- CaMgSi2O6 (C2/c, at 486.1 nm, diopside, natural crystal from Ala, not iron-free, middle principal value): refractive index (lab-measured) 1.685
- SiO (amorphous, film, at 387.5 nm): refractive index (lab-measured) 2.144
- FeCl2 (at 589 nm, lawrencite): refractive index (lab-measured) 1.567
- RbH2AsO4 (at 550 nm, in the basal plane): refractive index (lab-measured) 1.56